Task: give the experimental result for Cs11O3Rb7 (3d5/2, for Rb).
Answer: core-level binding energy 111.9 eV

Task: give the experimental result for Zn (3p, average of unresolved doublet, for Zn).
Answer: core-level binding energy 87 eV

Task: give the experimental result for Fe2O3 (Fe 2p3/2, for Fe).
Answer: core-level binding energy 710.7 eV

Q: What core-level binding energy has been measured for Au (film, 4f7/2, used as calibration standard, for Au)?
A: 83.7 eV.

Task: give the experimental result for CdS (P63mc, film, wurtzite, 3d3/2, for Cd).
Answer: core-level binding energy 412 eV

Q: What core-level binding energy has been measured for CuFeS2 (chalcopyrite, S 2p, porphyry-type ore mineral, for S)?
A: 162.7 eV.

Q: What core-level binding energy has been measured for Rh (3d5/2, metallic, for Rh)?
A: 307.4 eV.

Q: What core-level binding energy has been measured for MgSO4 (O 1s, for O)?
A: 531.1 eV.